[experimental] RbBi2 (Fd-3m, MgCu2 type, for Rb-Rb): bond length = 4.16 Å
[experimental] Zn3(PO4)2 (α, grand mean over phosphate tetrahedra, for P-O): bond length = 1.53 Å
[experimental] FeI2 (CdI2 type, for Fe-I): bond length = 2.88 Å
[experimental] (NH4)2Cu(SO4)2(H2O)6 (shortest of three Cu-OH2 distances, for Cu-O, 123 K): bond length = 1.97 Å
[experimental] CsBr (Fm-3m, film, rock-salt, vapour-deposited on a cleavage surface, for Cs-Br): bond length = 3.62 Å
[experimental] Ba1.14Mo8O16 (Mo1-O3 edge, regular cluster, for Mo-O): bond length = 1.936 Å
[experimental] BaWO4 (I41/a, scheelite, four longer of eight Ba-O bonds, for Ba-O): bond length = 2.778 Å
[experimental] (NH4)4UF8 (C2/c, one of four inequivalent U-F distances, for U-F): bond length = 2.25 Å
[experimental] PuNi2 (Fd-3m, Cu2Mg type, Ni-rich, for Pu-Pu): bond length = 3.081 Å
[experimental] FeP2 (loellingite, four of the six metal-anion bonds, for Fe-P, 298 K): bond length = 2.264 Å
[experimental] CaCO3 (Pnma, aragonite, for C-O): bond length = 1.3 Å
[experimental] Zr70Ni10Pt20 (amorphous, for Zr-Zr): bond length = 3.27 Å
[experimental] RuBr3 (short distance of alternating chain along c, for Ru-Ru): bond length = 2.73 Å
[experimental] Na1.9Cu2Se2(Cu2O) (for Cu-O): bond length = 1.957 Å
[experimental] Cs2MnCl4(H2O)2 (P-1, oxygen of water, for Mn-O): bond length = 2.13 Å
[experimental] Mg2SiO4 (wadsleyite (β), mean of six, M2 site, for Mg-O): bond length = 2.084 Å
[experimental] Ca (P63/mmc, hcp, for Ca-Ca): bond length = 3.94 Å
[experimental] ZnO (four-coordinate metal, for Zn-O): bond length = 1.978 Å
[experimental] Ca3N2 (Ia-3, α, bixbyite, mean over 4 neighbours, for Ca-N): bond length = 2.47 Å
[experimental] ThPt4Ge12 (Im-3, filled skutterudite, for Pt-Ge): bond length = 2.481 Å
[experimental] K2NaPdF6 (I4/mmm, tetragonal, two long bonds of elongated octahedron, for Pd-F): bond length = 2.14 Å
[experimental] Li4GeO4 (orthorhombic, mean over larger, distorted LiO4 tetrahedron, for Li-O): bond length = 2.03 Å
[experimental] BiF5 (bridging F, for Bi-F): bond length = 2.11 Å
[experimental] Fe0.5Cu0.5Cr2S4 (F-43m, powder, cation-ordered spinel, to S(2) site, for Cr-S, 298 K): bond length = 2.382 Å